Values from experiment

## CuGaO2 (R-3m, delafossite, onset, to unresolved structure)
Measured results
transition pressure: 26 GPa

## SiO2 (coesite, to stishovite, 1900 K)
Measured results
transition pressure: 10.6 GPa